Values from experiment

composition, source, monoclinic angle β [°]
Hg6Si2O7 (edgarbaileyite), lab-measured, 111.73
La2GeS5 (monoclinic), lab-measured, 101.39
Ag3ScF6 (cryolite type), lab-measured, 90.8
"Ca3SiO5 (monoclinic M I, pseudo-orthohexagonal axes, 1258 K)", lab-measured, 89.85
HfF4 (β-ZrF4 type), lab-measured, 126.15
CaMg(SiO3)2, lab-measured, 74.2
NiBr2(H2O)6 (monoclinic), lab-measured, 51.1
LiYb(WO4)2, lab-measured, 93.5
CaZnSiO4(H2O) (clinohedrite), lab-measured, 103.26
CoSO4(H2O)4 (aplowite), lab-measured, 90.5
"HfO2 (baddeleyite, 298 K)", lab-measured, 99.18
Ca6Al2N6 (monoclinic), lab-measured, 94.01